compound	unit cell (measured)
Na2MnF5 (monoclinic, 298 K)	a = 7.719 Å, b = 5.236 Å, c = 10.862 Å
Y3Ni7B2 (P63/mmc, 298 K)	a = 5.128 Å, c = 14.343 Å
H2O (ice Ic, 110 K)	a = 6.35 Å
Rb3NiF7 (P4/mbm, K3SiF7 type)	a = 7.978 Å, c = 5.857 Å
Ba0.6Sr0.4TiO3 (Pm-3m, powder, cubic perovskite)	a = 3.962 Å
Ti2AlN (P63/mmc)	a = 2.99 Å, c = 13.61 Å
ZnK(PO3)3 (R3)	a = 10.15 Å, c = 6.966 Å
Cu(OH)Cl (β)	a = 11.72 Å, b = 6.45 Å, c = 11.75 Å
SiO2 (P6322, tridymite, hexagonal P6322, high-temperature form, exists 350-465 C)	a = 5.05 Å, c = 8.25 Å
NiSO4 (orthorhombic)	a = 5.155 Å, b = 7.842 Å, c = 6.338 Å
Pr2O3 (hexagonal A-type)	c = 6.016 Å
Zn3Pb3TeP2O14 (kuksite, trigonal, mineral sample)	a = 8.392 Å, c = 5.204 Å